composition & method & Néel temperature [K] \\
\hline
CeIr3Si2 (Imma, polycrystal, ErRh3Si2 type, upper of two magnetic transitions) & experiment & 4.1 \\